compound	formation enthalpy (measured) [kcal/mol]
LaS2 (298 K)	-156.7
Zn(OH)2 (crystalline state marked uncertain, 298 K)	-153.5
FeCr2O4 (298 K)	-341.9
PbTe (Fm-3m, NaCl type, 298 K)	-16.5
CoP (298 K)	-38
ZnCO3 (298 K)	-193.3
Ta3Si (298 K)	-37
MgCN2 (298 K)	-60.3